Values from experiment

Measurements on Ba0.95Ca0.05Ti0.95Zr0.01Sn0.04O3 (P4mm, tetragonal perovskite, coexists with orthorhombic phase, 298 K) yield a unit cell of a = 4.006 Å, c = 4.037 Å.
By experiment, one obtains for Sr (Im-3m, γ, bcc, above 605 C) a unit cell of a = 4.84 Å.
By experiment, one obtains for ScAlMgO4 (R-3m, (1,1)-type) a unit cell of a = 3.236 Å, c = 25.15 Å.
By experiment, one obtains for Pb4Bi12Se6.2S15.8 (orthorhombic) a unit cell of a = 4.084 Å, b = 13.427 Å, c = 37.476 Å.